UFe2Si2 has no band gap: it is a metal. The valence and conduction bands of PbFe2Te4 are separated by approximately 0.55 eV. Fe3Si5Y2 is metallic, so its band gap is 0 eV. TlFeSe2 ($E_g$ = 0.68 eV) is a semiconductor.